{"formula": "Cs4Ge2Se8 (monoclinic, calculated from X-ray cell)", "source": "measured", "density [g/cm³]": 4.34}